Laboratory data

[experimental] InP (with Au, 300 K): Schottky barrier for electrons = 0.52 eV
[experimental] Si ((111) face, n-type, chemically prepared surface with residual oxide, after aging, with Ag): Schottky barrier for electrons = 0.56 eV
[experimental] ZnO ((000-1) face, N-doped ZnO, organic clean, air-exposed, ideality factor 3.5, with Au): Schottky barrier for electrons = 0.37 eV
[experimental] InP ((110) face, n-type, chemically etched surface, with Cu, 300 K): Schottky barrier for electrons = 0.44 eV
[experimental] GaAs (vacuum cleaved, with Ag, 300 K): Schottky barrier for electrons = 0.88 eV
[experimental] Ge (n-type, with Cu, 300 K): Schottky barrier for electrons = 0.48 eV
[experimental] GaAs ((100) face, 5e+15 carriers per cm³, n-type, unchanged by anneals up to 350 C, with Au, 298 K): Schottky barrier for electrons = 0.86 eV
[experimental] GaP (n-type, extrapolated to 0 K, with Cr): Schottky barrier for electrons = 1.2 eV
[experimental] GaAs (e-beam evaporated and sputtered contacts, with Ta): Schottky barrier for electrons = 0.7 eV
[experimental] ZnO ((000-1) face, chemically cleaned, air-exposed, with Au): Schottky barrier for electrons = 0.7 eV
[experimental] GaP ((110) face, with Cs): Schottky barrier for electrons = 0.93 eV
[experimental] GaAs (co-sputtered contact, with WSi): Schottky barrier for electrons = 0.76 eV
[experimental] InP (with Ag, 300 K): Schottky barrier for electrons = 0.54 eV
[experimental] Si (n-type; contact is a silicide of the listed metal, with Nb): Schottky barrier for electrons = 0.59 eV
[experimental] CdS (n-type, highest reported value, with Pb, 300 K): Schottky barrier for electrons = 0.59 eV
[experimental] GaAs (n-type; average where reported values spread, with Rh, 300 K): Schottky barrier for electrons = 0.9 eV